When AgBr (approximate, indirect exciton) is measured, the exciton binding energy is 30 meV.